Values from experiment

NdGaO3 (perovskite) | lab-measured | unit cell a = 5.426 Å, b = 5.502 Å, c = 7.706 Å